| formula | density [g/cm³], measured |
|---|---|
| Pr4As3 (I-43d, anti-Th3P4 type) | 7.2 |
| Mn2SiO4 (tephroite) | 4.1 |
| LiF (Fm-3m) | 2.7 |
| Rb (cubic, 170 K) | 1.6 |
| PbWO4 (stolzite) | 8.2 |
| CrN (cubic, theoretical density) | 6.1 |
| Cs0.65Pb3.65Bi11.35Se21 (monoclinic, calculated from the cell) | 7.4 |
| HfBe2 | 8.3 |
| Li2SrGeS4 (tetragonal) | 3 |
| TbB12 (Fm-3m, UB12 type) | 4.5 |
| DyMn2O5 (Pbam) | 6.7 |
| NbBe12 | 2.9 |
| Al (at 273 or 293 K) | 2.7 |
| ZnAl2S4 (Fd-3m, spinel) | 3.3 |
| PrB6 (cubic, theoretical density from lattice) | 4.8 |
| KI (293 to 298 K) | 3.1 |